Values from experiment

compound & method & Grüneisen parameter \\
\hline
Mo (Im-3m, bcc) & experiment & 1.63 \\
FeAl2O4 (Fd-3m, spinel, 298 K) & experiment & 1.228 \\